Laboratory data

compound, source, elastic constant C13 [GPa]
C (graphite (hexagonal)), lab-measured, 15